Experimental results

By experiment, one obtains for V2O3 (coincides with metal-semiconductor transition) a Néel temperature of 150 K.
By experiment, one obtains for ZnCr2O4 (Fd-3m, spinel, first-order magneto-elastic transition) a Néel temperature of 12 K.
By experiment, one obtains for NiNb2O6 a Néel temperature of 6 K.
By experiment, one obtains for Tb2O3 (body-centered cubic) a Néel temperature of 2 K.